Reported measurements

| composition | work function [eV], measured |
|---|---|
| Ir (fcc) | 5.4 |
| W (average over several experimental determinations) | 4.5 |
| Ba3Dy4O9 (thermionic, 1300 K) | 2.35 |
| Th (polycrystal) | 3.35 |